Experimental results

Researchers measured AsSbU (P4/nmm, Cu2Sb type, X-ray density) and found that its density is 9.9 g/cm³.
Researchers measured Al36.1O53.4Zr10.4 (amorphous, film, as-deposited by electron-beam evaporation) and found that its density is 3.6 g/cm³.
Researchers measured Al2O3 (sapphire) and found that its density is 4 g/cm³.
Researchers measured AsS (realgar, specific gravity of mineral) and found that its density is 3.5 g/cm³.
Researchers measured Ca4MgAl4(PO4)6(OH)4(H2O)12 (C2/c, montgomeryite, natural mineral, Etta mine) and found that its density is 2.5 g/cm³.
When CaTiO3 (perovskite, approximate, natural mineral) is measured, the density is 4 g/cm³.
When Fe3S4 (Fd-3m, greigite) is measured, the density is 4.1 g/cm³.
When InAs (F-43m, sphalerite, X-ray density, 300 K) is measured, the density is 5.7 g/cm³.
When FeSO4(H2O)7 (given as specific gravity) is measured, the density is 1.9 g/cm³.
When K2(UO2)(SO4)2(H2O)2 is measured, the density is 3.4 g/cm³.
When Zn2SiO4 (R-3) is measured, the density is 4.2 g/cm³.
When SiO2 (amorphous, fumed silica, true density without voids) is measured, the density is 2.2 g/cm³.
Researchers measured Y (hcp, 293 K) and found that its density is 4.5 g/cm³.
Researchers measured Po (298 K) and found that its density is 9.2 g/cm³.
When FeS2 (pyrite) is measured, the density is 5 g/cm³.
When (NH4)3UO2F5 (tetragonal, 298 K) is measured, the density is 3.2 g/cm³.
When UOS (tetragonal) is measured, the density is 9.6 g/cm³.
Researchers measured Cs (at STP) and found that its density is 1.9 g/cm³.
Researchers measured Hf(BH4)4 (P-43m) and found that its density is 1.9 g/cm³.
When ZnS (P63mc, wurtzite, specific gravity of mineral) is measured, the density is 4 g/cm³.
Researchers measured BaCdGeS4 (orthorhombic, X-ray density) and found that its density is 4.1 g/cm³.
When Pd3Te2 (Cmcm, Rh3Te2 type, X-ray density) is measured, the density is 9.9 g/cm³.
Researchers measured HgI2 (red, tetragonal, 298 K) and found that its density is 6.3 g/cm³.
Researchers measured KNa2B3Si12O30 (P6/mcc, poudretteite, measured specific gravity, natural crystal) and found that its density is 2.5 g/cm³.